Experiment gives MgSiO3 (R-3, ilmenite, high-pressure phase, value at zero pressure, 290 K) a density of 3810 kg/m³.
Experiments find that Ni (273 K) has a density of 8930 kg/m³.
Experiment gives ZnO a density of 5676 kg/m³.
Experiments find that NiSO4(H2O)7 (298 K) has a density of 1948 kg/m³.
Experiments find that K2Cr2O7 (298 K) has a density of 2680 kg/m³.
Experiments find that Cu2Mg2(OH)6(CO3)(H2O)2 (C2/c, callaghanite) has a density of 2710 kg/m³.
Experiments find that SiO2 (film) has a density of 2200 kg/m³.
Experiments find that Be (293 K) has a density of 1847 kg/m³.
Experiment gives Ac (fcc) a density of 10060 kg/m³.
Experiment gives V (300 K) a density of 6050 kg/m³.
Experiments find that Sn (grey, 298 K) has a density of 5770 kg/m³.
Experiments find that Fe2(WO4)3 (tetragonal) has a density of 7150 kg/m³.